Experimental results

GaAs0.48P0.52 (film, n~1e17 cm-3, optical, 77 K) | experimental | smallest direct gap 2.18 eV
CdO | experimental | smallest direct gap 2.2 eV
TlBr (Pm-3m, CsCl structure, X6+ to X6-, 4.2 K) | experimental | smallest direct gap 3.02 eV
AlAs (Γ-valley transition) | experimental | smallest direct gap 3.0 eV